Measurements on ZnS (3d, relative to vacuum, charging corrected, for Zn) yield a core-level binding energy of 15.6 eV.

By experiment, one obtains for Mg3Bi2 (2p, relative to Fermi level, for Mg) a core-level binding energy of 50.6 eV.

Measurements on H8ThMo12O42 (1s, C 1s = 285 eV reference, hydration state undefined in vacuum, for O) yield a core-level binding energy of 531.3 eV.

By experiment, one obtains for Pb (4s, for Pb) a core-level binding energy of 891.8 eV.

By experiment, one obtains for La2O3 (3d5/2, higher-energy component of split line, for La) a core-level binding energy of 837.8 eV.

Measurements on TiO2 ((100) face, 2p3/2, air-exposed surface, for Ti) yield a core-level binding energy of 458.8 eV.

By experiment, one obtains for LaTi0.4Cu0.6O3 (perovskite, Ti 2p3/2, spent catalyst after H2 reduction and CO hydrogenation, for Ti) a core-level binding energy of 457.3 eV.

Measurements on RbF (3p3/2, for Rb) yield a core-level binding energy of 237 eV.

Measurements on Si ((111) face, 2p, approximate, for Si) yield a core-level binding energy of 99 eV.

Measurements on SeO2 (3d5/2, for Se) yield a core-level binding energy of 58.9 eV.

By experiment, one obtains for As (3d, unresolved doublet, for As) a core-level binding energy of 41.7 eV.

By experiment, one obtains for K4Fe(CN)6 (2p3/2, for Fe) a core-level binding energy of 708.5 eV.